Laboratory data

Al2O3 (R-3c, ruby, Cr-doped (ruby), at 10 kHz, along c, 293 K) | measured | static permittivity 11.28
MgCo2(VO4)2 (ceramic, microwave frequency) | measured | static permittivity 9.4
Al2O3 (film, thin-film capacitor dielectric) | measured | static permittivity 9.6
BaSO4 (Pnma, powder, barite, commercial mineral filler) | measured | static permittivity 7.3
Ba0.9Ca0.1Ti0.85Zr0.15O3 (ceramic) | measured | static permittivity 2892
Al2O3 (ceramic, 99.5% alumina, at MHz frequency) | measured | static permittivity 9.5
Al2O3 (ceramic, 99 wt% Al2O3 ceramic) | measured | static permittivity 9.35
CdSe (clamped, along c, 298 K) | measured | static permittivity 10.2
LiTaO3 (unclamped, along c) | measured | static permittivity 49
KH2AsO4 (unclamped, in the basal plane) | measured | static permittivity 54
MgNb2O6 (at 5 to 500 kHz, along b, 298 K) | measured | static permittivity 20.9
Al2O3 (ceramic, 99% alumina substrate, at 1 MHz) | measured | static permittivity 9.9
InAs (300 K) | measured | static permittivity 14.6
TiO2 (film, approximate, transistor gate dielectric layer) | measured | static permittivity 41
Be3Al2Si6O18 (beryl) | measured | static permittivity 6.75
Ba0.48Sr0.32Nd0.2Mg0.1Ti0.9O3 (ceramic, at 2.68 GHz, sintered at 1500 C) | measured | static permittivity 198.3
Ba(Y0.5Nb0.5)O3 (ceramic, at microwave frequencies) | measured | static permittivity 37
Ba0.6Sr0.4La4Ti4O15 (ceramic, at microwave frequencies) | measured | static permittivity 45.7
InSb (F-43m, zincblende) | measured | static permittivity 18
Ba0.4Na0.2NbO3 (mm2, constant stress, along a) | measured | static permittivity 232
GaAs (F-43m, zincblende, 4 K) | measured | static permittivity 12.9
CdSe (constant stress, at 10 kHz, in the basal plane, 298 K) | measured | static permittivity 9.7
Ca0.65La0.35Ti0.65Al0.35O3 (ceramic, undoped, at microwave frequency) | measured | static permittivity 41
Ca0.6(La0.9Y0.1)0.2667TiO3 (ceramic, microwave frequency) | measured | static permittivity 111